{"formula": "Mg2Ge", "source": "lab-measured", "smallest direct gap [eV]": 1.64}
{"formula": "CdIn2S4 (Fd-3m, spinel, allowed transition, optical, 300 K)", "source": "lab-measured", "smallest direct gap [eV]": 2.62}
{"formula": "Si (first direct optical transition, intrinsic)", "source": "lab-measured", "smallest direct gap [eV]": 3.35}
{"formula": "AlAs (F-43m, zincblende, excitonic gap, photoluminescence, 300 K)", "source": "lab-measured", "smallest direct gap [eV]": 3.03}
{"formula": "TlInSe2 (TlSe type, forbidden direct transition fit, optical absorption)", "source": "lab-measured", "smallest direct gap [eV]": 1.36}
{"formula": "HgGa2S4 (approximate, onset of direct transitions, Schottky barrier photosensitivity spectrum, 300 K)", "source": "lab-measured", "smallest direct gap [eV]": 2.85}
{"formula": "CdO (Fm-3m, rock salt)", "source": "lab-measured", "smallest direct gap [eV]": 2.3}
{"formula": "CdO (polycrystal, optical, degenerate n-type, annealed at 1000 C, Burstein-shifted, photocurrent spectroscopy)", "source": "lab-measured", "smallest direct gap [eV]": 2.29}
{"formula": "Pb3P2S8 (cubic)", "source": "lab-measured", "smallest direct gap [eV]": 2.6}
{"formula": "Ga0.55Al0.45As (Schottky barrier photoresponse, 300 K)", "source": "lab-measured", "smallest direct gap [eV]": 2.0}
{"formula": "Ca0.775Bi0.15MoO4 (ceramic, diffuse reflectance Tauc plot)", "source": "lab-measured", "smallest direct gap [eV]": 2.9}
{"formula": "Ge0.87Si0.11Sn0.023 (film, E0 gap, active layer of diode on Ge, external quantum efficiency)", "source": "lab-measured", "smallest direct gap [eV]": 0.97}